Reported measurements

composition	diffusion prefactor D0 (measured) [cm²/s]
NbNi3 (for Ni, 1363 to 1643 K)	0.18